Values from experiment

MnSb2O6 (powder, metastable phase, sample contains small amount of impurity phase) was studied experimentally, and its Néel temperature equals 8 K.
FeS (NiAs-related, beta transition, given for Fe1-xS phases generally) was studied experimentally, and its Néel temperature equals 598 K.
Fe2As was studied experimentally, and its Néel temperature equals 368 K.
YbMnO3 was studied experimentally, and its Néel temperature equals 87.3 K.